Experimental results

Experiments find that Li (heat of atomization at 298 K, 298 K) has a cohesive energy of 38 kcal/mol. Experiments find that Ti (heat of atomisation) has a cohesive energy of 113 kcal/mol. Experiment gives Ta (heat of atomization, 300 K) a cohesive energy of 187 kcal/mol. Experiment gives Rh (Fm-3m, ccp, enthalpy of atomization, 298 K) a cohesive energy of 138 kcal/mol. Experiment gives Yb (fcc, heat of sublimation, 298 K) a cohesive energy of 38 kcal/mol. Experiment gives Ce (Fm-3m, fcc, atomization enthalpy at 298 K, 298 K) a cohesive energy of 98 kcal/mol. Experiments find that Te (sublimation enthalpy to monatomic gas at 298 K, 298 K) has a cohesive energy of 46 kcal/mol. Experiment gives Sm (enthalpy of atomization at 298 K, 298 K) a cohesive energy of 49 kcal/mol.